Q: What refractive index has been measured for C (Fd-3m, at 589 nm, diamond)?
A: 2.4173.

Q: What refractive index has been measured for Ca1.01Fe5.36Mg0.71Mn0.01Si1.96P1.98O16 (R-3m, at 589 nm, harrisonite, in the basal plane)?
A: 1.77.

Q: What refractive index has been measured for Li3PO4 (Pnma, at 589 nm, orthorhombic (S1_2), middle principal value)?
A: 1.557.

Q: What refractive index has been measured for LiFe(PO4)(OH) (at 589 nm, tavorite, mean index, natural mineral, minor Mn)?
A: 1.807.

Task: give the experimental result for NaCl (Fm-3m, at 76000 nm, rock salt).
Answer: refractive index 3.35

Task: give the experimental result for CsBr (infrared optical material).
Answer: refractive index 1.67

Task: give the experimental result for NaPO3 (at 589 nm, greatest principal value).
Answer: refractive index 1.529

Task: give the experimental result for Rb2Ni(SO4)2(H2O)6 (at 687 nm, greatest principal value).
Answer: refractive index 1.5025